Values from experiment

| formula | Curie temperature [K], lab-measured |
|---|---|
| GdRuSi (P4/nmm, CeFeSi type) | 85 |
| SmCo1.4Cu3.6 (annealed 650 C, one week) | 210 |
| Fe4(Fe(CN)6)3 (Prussian blue, bulk) | 5.5 |
| YbFe2O4 (approximate; ferrimagnetic ordering, called Néel temperature) | 250 |
| La1.2Sr1.8Mn2O7 (3D spin-ordering temperature) | 121 |
| SrCu0.1Ru0.9O3 (1% 57Fe doped) | 155 |
| Cu2MnSn (L21) | 503 |
| Ni0.5Zn0.5Fe2O4 | 552 |
| Ba2ScO3CoAs (polycrystal) | 32 |
| GdAg (amorphous, asperomagnetic ordering) | 122 |
| La1.2Sr1.8Mn2O7 (I4/mmm, ceramic, Sr3Ti2O7 type, in 0.1 T field) | 135 |
| CsMnCr(CN)6 (Prussian blue analogue, ferrimagnetic ordering temperature) | 90 |
| Dy0.25Er0.75Al2 | 24 |
| La0.6Sr0.4MnO3 | 370 |
| HoMo6S8 (Chevrel, superconductivity destroyed below this temperature) | 0.65 |
| Fe2N (Pbcn, ζ) | 9 |
| Dy | 88.3 |
| Ni (commercially pure, 99.5% Ni, annealed) | 633 |
| UPt0.9Sn1.1 (P-62m, hexagonal Fe2P type) | 28 |
| NdFe11TiN | 743 |
| Gd2BrC | 110 |
| La0.7Ca0.15Sr0.15MnO3 (R-3c, polycrystal, rhombohedral perovskite, in 0.05 T) | 336.5 |
| Fe80P13C7 (amorphous) | 587 |
| EuO (approximate) | 69.6 |